Reported measurements

## Au (1200 K)
Lab-measured results
density: 18440 kg/m³

## Ti (293 K)
Lab-measured results
density: 4512 kg/m³

## Mn0.5Zn0.5Fe2O4 (Fd-3m, powder, spinel, X-ray density, nanocrystalline, nominal composition, secondary Fe2O3 phase present)
Lab-measured results
density: 5240.5 kg/m³

## CaCl2(H2O)6
Lab-measured results
density: 1712 kg/m³

## CaAl2Si2O8 (P-1, anorthite)
Lab-measured results
density: 2760 kg/m³

## C (amorphous, film, hydrogen-free, ion beam sputtered)
Lab-measured results
density: 2250 kg/m³

## Bi (333 K)
Lab-measured results
density: 9798 kg/m³

## TiO2 (Pbca, brookite, calculated from lattice parameters)
Lab-measured results
density: 4130 kg/m³

## Ca(NO3)2(H2O)4
Lab-measured results
density: 1896 kg/m³

## Al (cubic m3m)
Lab-measured results
density: 2695 kg/m³

## Eu (293 K)
Lab-measured results
density: 5243 kg/m³

## TaO2
Lab-measured results
density: 9950 kg/m³

## Ca2Al2O5(H2O)5 (R-3c, AFm)
Lab-measured results
density: 2042 kg/m³

## Mg2SiO4 (Fd-3m, ringwoodite (γ spinel), high-pressure phase, value at zero pressure, 290 K)
Lab-measured results
density: 3548 kg/m³

## PH4I (tetragonal, 298 K)
Lab-measured results
density: 2860 kg/m³

## Bi (at STP)
Lab-measured results
density: 9750 kg/m³